Reported measurements

compound, source, unit cell
Cr2Nb4Si5 (Si5V6 type), measured, "a = 16.32 Å, b = 7.8 Å, c = 5.017 Å"
"KCN (Fm-3m, rock salt)", measured, a = 6.523 Å